Experimental results

Measurements on FePt (P4/mmm, L1_0, approximate) yield a saturation magnetisation of 1.4 T.